Cu (99.99% Cu, 293 K) by measurement -> thermal conductivity 391 W/(m K)
Ti4AlN2.9 (413 MAX phase, lattice part, 298 K) by measurement -> thermal conductivity 9.2 W/(m K)